Laboratory data

ZnSe (300 K) was studied experimentally, and its linear thermal expansion coefficient equals 7 10⁻⁶/K. As measured, SiO2 (amorphous, synthetic quartz glass, 298 to 373 K) is found to have a linear thermal expansion coefficient of 0.52 10⁻⁶/K.